Ca3Si2O7 (298 K) by measurement -> density 2.988 g/cm³
Yb2O3 (cubic, 298 K) by measurement -> density 9.2 g/cm³
Ta3B4 (Immm, D7b, orthorhombic) by measurement -> density 13.5 g/cm³
LaMnO3 by measurement -> density 6.84 g/cm³
H2SeO4 (288 K) by measurement -> density 2.9508 g/cm³
WS2 (hexagonal) by measurement -> density 7.55 g/cm³
MgAl2O4 (Fd-3m, spinel) by measurement -> density 3.57 g/cm³
Sn3Bi2Se6 (cubic, calculated from X-ray cell) by measurement -> density 6.5578 g/cm³